Researchers measured ErCu4Al (P6/mmm, CaCu5 type, for Er) and found that its effective paramagnetic moment is 9.84 μB.
Researchers measured PrFe2Ge2 (for Pr) and found that its effective paramagnetic moment is 3.5 μB.
Researchers measured TbIr4B4 (P42/n, NdCo4B4 type, for Tb) and found that its effective paramagnetic moment is 9.89 μB.
Researchers measured MnP (for Mn, 400 to 600 K) and found that its effective paramagnetic moment is 2.85 μB.
When YNi2.9 (for Ni) is measured, the effective paramagnetic moment is 0.693 μB.
When HoH2.62 (hexagonal, hcp Ho sublattice, for Ho) is measured, the effective paramagnetic moment is 9.8 μB.
Researchers measured K3CoO4 (undiluted, oxygen content approximate, for Co, 90 K) and found that its effective paramagnetic moment is 1.2 μB.
Researchers measured NaMoF6 (from Curie-Weiss fit, for Mo) and found that its effective paramagnetic moment is 1.66 μB.
When GdAg (Pm-3m, CsCl type, for Gd) is measured, the effective paramagnetic moment is 8.4 μB.
When Sc2FeIr5B2 (for Fe, 350 K) is measured, the effective paramagnetic moment is 4.17 μB.
Researchers measured ZrZn2 (Fd-3m, C15 cubic Laves, approximate, Curie-Weiss fit above Curie temperature, for Zr) and found that its effective paramagnetic moment is 2 μB.
Researchers measured K2PbCo(NO2)6 (for Co, 300 K) and found that its effective paramagnetic moment is 1.81 μB.